Experimental results

formula	activation energy of diffusion (experimental) [eV]
Al (for H)	0.4241
Mo (diffusion of Si into the metal; T is the average temperature, for Si, 1623 K)	3.3824
Cu (for Cu)	2.11
Mg2SiO4 (forsterite, exchange with O2 at 0.02 MPa, for O, 1273 to 1773 K)	3.9156
La2NiO4 (tabulated as chemical diffusion, in air, for O)	0.85
Pd (Fm-3m, fcc, dilute H limit, up to 1220 K, for H)	0.23
Ti0.88Al0.12 (β, for Al, 1256 to 1523 K)	1.1058
Si (intrinsic, via donor (positively charged) point defects, for B)	3.46
Ce0.9Gd0.1O2 (fluorite, tracer diffusion, for O)	0.9
InSb (high Zn concentration, for Zn)	2.61
Nb (bcc, interstitial solute, for O)	1.17
GaAs (for H)	0.62
CsCl (pure and Ba2+ doped, for Cl, 633 to 733 K)	1.29
AlSb (for Sb, 843 to 893 K)	1.7
Au (for Sb)	1.34
Si (singly negative vacancy component, for Si)	4.54
GaAs (for Ag, 700 to 1250 K)	0.799
Cu (for Cu, 923 to 1123 K)	2.0294
W (Im-3m, bcc, self-diffusion, component assigned to divacancy mechanism, for W)	7.25
Ge0.7Si0.3 (film, self-diffusion, single-crystalline epitaxial film; Ge and Si values reported similar, for Ge)	4.05
KCl (vacancy pair contribution only, for Cl)	2.62
Al (bulk (lattice) self-diffusion, for Al)	1.4
CoO (for Co)	1.6659
Fe (dilute, for Mn, 1184 to 1665 K)	2.8074
Th (β, for N, 1713 to 1988 K)	0.73719
MgO (for O)	3.24
V3Ga (Pm-3n, A15, for V, 1298 to 1449 K)	4.29
SiO2 (amorphous, for He)	0.264
Cu (Fm-3m, fcc, for Cu, 958 to 1333 K)	2.03
AlSb (from AlSb growth between Al and Sb layers, for Al)	1.8
KCl (ion implanted, for Kr, 523 to 773 K)	2.1
PbS (stoichiometric, n = p, for Pb, 773 to 1073 K)	1.52